Zr(HAsO4)2(H2O) (α-ZrP type, monoclinic) | experimental | unit cell a = 9.178 Å, b = 5.378 Å, c = 16.55 Å
CoSi (cubic) | experimental | unit cell a = 4.444 Å
Fe9S10 (intermediate pyrrhotite 5C, hexagonal) | experimental | unit cell a = 6.88 Å, c = 28.7 Å
H2O (P41212, ice III, high-pressure phase held at 1 atm, 98 K) | experimental | unit cell a = 6.73 Å, c = 6.83 Å
Fe3Si (α2, CsCl (B2) type) | experimental | unit cell a = 2.81 Å
Pt3Pb2Se2 (orthorhombic) | experimental | unit cell a = 8.98 Å, b = 12.308 Å, c = 5.527 Å
(Pb0.65Cu0.35)Sr2(Y0.7Ca0.3)Cu2O7.10 (ceramic, 1212, approximate, as-sintered, nearly independent of Ca content) | experimental | unit cell a = 3.818 Å
NaAl5O8 (β-alumina) | experimental | unit cell a = 5.61 Å
Ca10(SO4)3(SiO4)3F2 (P63/m, apatite) | experimental | unit cell a = 9.447 Å, c = 6.938 Å
GdMo6S8 (R-3, rhombohedral, hexagonal axes) | experimental | unit cell a = 9.1 Å, c = 11.35 Å
B5P3Se3 (F-43m, zinc blende, 1:1 solid solution of B3P3 and B2Se3) | experimental | unit cell a = 4.57 Å
Co2VGa (Fm-3m, L2_1) | experimental | unit cell a = 5.779 Å